compound & method & melting point [°C] \\
\hline
Pd3Sb & experiment & 1182 \\
EuCl3 (hexagonal) & experiment & 623 \\
Re2O7 & experiment & 300 \\
AuSn (P63/mmc, NiAs type) & experiment & 419.8 \\
O3 (solid) & experiment & -192 \\
RbTiCl3 & experiment & 852 \\
BaI2 (melts with decomposition) & experiment & 711 \\
NiF2 & experiment & 1450 \\